According to lab measurements, Hg2OCl (at 589 nm, terlinguaite, least principal value) has a refractive index of 2.35.
In the laboratory, MgF2 (at 200 nm, along c) shows a refractive index of 1.437.
In the laboratory, K2MnF5 (at 486 nm, greatest principal value) shows a refractive index of 1.456.
In the laboratory, Ca3Al2O6(H2O)6 (at 589 nm) shows a refractive index of 1.605.
According to lab measurements, SiO2 (at 1000 nm, quartz, along c) has a refractive index of 1.54.
In the laboratory, Sb2S3 (film, approximate, visible light) shows a refractive index of 2.8.
In the laboratory, Bi2O3 (at 589 nm, sillenite) shows a refractive index of 2.42.
According to lab measurements, Ba0.25Sr0.75Nb2O6 (tungsten bronze, along c) has a refractive index of 2.2987.
In the laboratory, Ca(IO3)2 (P21/c, at 589 nm, lautarite, greatest principal value) shows a refractive index of 1.888.
In the laboratory, Zn0.5Mg0.5Ga2O4 (at 800 nm, spinel) shows a refractive index of 1.935.
According to lab measurements, MgF2 (film, at 2500 nm, indicative, varies with preparation) has a refractive index of 1.312.
In the laboratory, Ca2Al1.89Fe1.11Si3O12(OH) (at 589 nm, epidote, least principal value) shows a refractive index of 1.726.